Values from experiment

## NaSr4(BO3)3 (Ia-3d, powder, X-ray density)
Experimental results
density: 4.203 g/cm³